Values from experiment

Experiment gives Ni5P2 (hexagonal) a unit cell of a = 6.608 Å, c = 24.634 Å.
Experiments find that Hg3S2Cl2 (γ, orthorhombic) has a unit cell of b = 16.82 Å.
Experiments find that Nb0.76Ge0.24 (Pm-3n, A15, as-deposited CVD, partly disordered, impurity phases present) has a unit cell of a = 5.142 Å.
Experiment gives Cd (P63/mmc, hcp, along c) a unit cell of c = 5.61 Å.
Experiments find that AlOI (powder, AlOCl type, orthorhombic) has a unit cell of b = 11.03 Å, c = 4.92 Å.
Experiments find that Ba2GdNbO6 (tetragonal) has a unit cell of a = 5.994 Å, c = 8.511 Å.
Experiment gives Pb3Sc2WO9 (powder, pyrochlore) a unit cell of a = 10.659 Å.
Experiment gives Nd2O3 (P-3m1, D5_2 type) a unit cell of a = 3.85 Å, c = 6.02 Å.
Experiments find that HgTh2 (I4/mcm, CuAl2 type) has a unit cell of a = 7.696 Å, c = 5.902 Å.
Experiments find that Cs2CdSn3Se8 (orthorhombic) has a unit cell of a = 7.934 Å, b = 12.734 Å, c = 18.539 Å.
Experiment gives Ni75Al20Fe5 (Pm-3m, polycrystal, L12) a unit cell of a = 3.564 Å.
Experiments find that Hf (P63/mmc, α (hcp)) has a unit cell of a = 3.198 Å, c = 5.049 Å.
Experiment gives LaAuPb (P63/mmc, powder, CaIn2 type) a unit cell of a = 4.82 Å, c = 7.842 Å.
Experiments find that Mg1.71Fe0.18Al0.01H0.33Si0.96O4 (wadsleyite II, hydrous, 2.1 wt% H2O) has a unit cell of a = 5.688 Å, b = 28.924 Å, c = 8.238 Å.
Experiments find that Pd0.35Ni0.65Si (film, orthorhombic, formed by annealing at 750-800 C) has a unit cell of a = 5.79 Å, b = 5.34 Å.
Experiments find that Ba4NdRu3O12 (R-3m, 12-layer perovskite) has a unit cell of a = 5.9 Å, c = 29.2 Å.
Experiment gives Ga2Pr (P6/mmm, AlB2 type) a unit cell of a = 4.283 Å, c = 4.29 Å.
Experiments find that Fe0.5Al1.5GeO5 (powder, kyanite, 298 K) has a unit cell of a = 7.27 Å, b = 8.08 Å, c = 5.72 Å.
Experiments find that Yb2O3 (cubic) has a unit cell of a = 10.436 Å.
Experiments find that Cu9S5 (R-3m, digenite) has a unit cell of a = 3.92 Å, c = 48 Å.
Experiments find that ThZn9 (P6/mmm, D2d) has a unit cell of a = 5.24 Å, c = 4.45 Å.
Experiments find that Sr(Co0.33Ta0.67)O3 (hexagonal ordered Ba(Sr0.33Ta0.67)O3 type) has a unit cell of a = 5.63 Å, c = 6.937 Å.
Experiment gives FeSe2 (marcasite (C18) type) a unit cell of a = 3.582 Å, b = 4.801 Å.
Experiments find that InSn2Br5 (I4/mcm, anti-Tl5Se2I type) has a unit cell of a = 8.285 Å, c = 14.438 Å.
Experiments find that Si (P63/mmc, δ, αLa type, metastable, recovered from above 16 GPa, 298 K) has a unit cell of a = 3.8 Å, c = 6.28 Å.
Experiment gives LiGaMnO4 (spinel) a unit cell of a = 8.23 Å.
Experiment gives MgSO4(H2O) (kieserite) a unit cell of a = 6.89 Å, b = 7.69 Å, c = 7.52 Å.
Experiment gives MgY (Pm-3m, CsCl type, 298 K) a unit cell of a = 3.79 Å.
Experiments find that SrLu2S4 (CaFe2O4 type) has a unit cell of a = 11.71 Å, b = 14.09 Å, c = 3.9 Å.
Experiment gives Pb2Sr2YCu2.2Ni0.8O8 (powder, 255 K) a unit cell of a = 5.404 Å, b = 5.439 Å, c = 15.697 Å.
Experiment gives MgBi2O6 (P42/mnm, trirutile) a unit cell of a = 4.826 Å, c = 9.719 Å.
Experiment gives Na2CoPO4F (orthorhombic) a unit cell of a = 5.247 Å, b = 13.795 Å, c = 11.689 Å.